Values from experiment

formula	band gap (measured) [eV]
GaP (F-43m, zincblende, 0 K)	2.4